compound	magnetic anisotropy constant (measured) [MJ/m³]
Al0.209Fe2.786O4 (K1, 200 K)	-0.0156
Mn0.78Ni0.24Fe1.98O4 (298 K)	-0.0041
Co0.014Mg0.75Mn0.53Fe1.71O3.974 (Fd-3m, spinel, K1, 198 K)	-0.0046
Co0.01Fe2.99O4 (295 K)	0
CeFe0.5CuCo3.5 (uniaxial constant Ku)	2.9
NiMnSb (cubic, 298 K)	0.013
Y3Fe5O12 (garnet, 80 K)	-0.0022
Ba2Co2Fe12O22 (Y-type hexaferrite)	-0.26